E_g(Al0.2Ga0.8Sb) = 0.94 eV.

Strontium thiogallate possesses a gap of about 4.4 eV.